| compound | unit cell, measured |
|---|---|
| Cu3PS4 (enargite type) | c = 6.04 Å |
| HfC (Fm-3m, NaCl type) | a = 4.65 Å |
| EuTiO2.7H0.3 (cubic perovskite) | a = 3.914 Å |
| Ca(UO2)2(AsO4)2(H2O)8 (P4/nmm, meta-uranospinite) | a = 7.19 Å, c = 8.81 Å |
| Tl3AsS3 (ellisite) | a = 9.571 Å, c = 6.989 Å |
| BaAl2Si2O8 (celsian, monoclinic) | b = 13.04 Å, c = 14.4 Å |
| NaAlSi3O8 (albite) | a = 8.14 Å, b = 12.8 Å, c = 7.16 Å |
| CuBiS2 (emplectite, Pbnm setting) | a = 14.512 Å, b = 6.125 Å, c = 3.89 Å |
| GaPu (I4/mmm, β, In type) | a = 3.31 Å, c = 4.03 Å |
| GdB100 (cubic) | a = 23.474 Å |
| Ho2Mg3(SiO4)3 (Ia-3d, garnet) | a = 12.12 Å |
| La1.725Sr0.275CuO4 (I4/mmm) | a = 3.767 Å, b = 3.767 Å, c = 13.225 Å |
| Ta2O5 (β, orthorhombic, small subcell) | a = 6.18 Å |
| U(PO4)(OH)(H2O) (lermontovite) | a = 9.72 Å, b = 18.89 Å, c = 10.13 Å |
| H2O (ice) | a = 4.514 Å, c = 7.352 Å |
| Fe2C (P63/mmc, ε) | a = 2.75 Å, c = 4.34 Å |
| Li5Zn8Ga5(GeO4)9 (mixed spinel) | a = 8.24 Å |
| V3Co0.3Rh0.7 (Pm-3n, Cr3Si type) | a = 4.756 Å |
| In (tetragonal, body-centred cell, 298 K) | a = 3.251 Å |
| MoO3 (297 K) | a = 3.967 Å, c = 3.703 Å |
| SrIrO3 (Im-3, cubic, Im3) | a = 9.34 Å |
| Cu0.5Co1.5SnS4 | a = 10.21 Å |
| Pr2(MoO4)3 (La2(MoO4)3 type) | a = 5.33 Å, c = 11.62 Å |
| Cu2S (film, tetragonal) | a = 3.996 Å, c = 11.287 Å |